{"formula": "SiC (ceramic, mixed 4H/6H, powder with 0.6 wt% O, 3.21 g/cm3)", "source": "measured", "Young's modulus [GPa]": 435}
{"formula": "TiB2 (298 K)", "source": "measured", "Young's modulus [GPa]": 500}
{"formula": "Mo (along [100], 298 K)", "source": "measured", "Young's modulus [GPa]": 360}
{"formula": "Cu (polycrystal, commercially pure, deoxidised)", "source": "measured", "Young's modulus [GPa]": 128}
{"formula": "Cu (polycrystal, rolled)", "source": "measured", "Young's modulus [GPa]": 105}
{"formula": "Cu0.992Mg0.008 (polycrystal, 87% cold drawn)", "source": "measured", "Young's modulus [GPa]": 135.3}
{"formula": "CaNa(PO3)3 (tensile modulus of crystalline fiber, along fiber axis)", "source": "measured", "Young's modulus [GPa]": 124}
{"formula": "SiO2 (amorphous, fused silica, electrically fused quartz, Type I)", "source": "measured", "Young's modulus [GPa]": 72.5}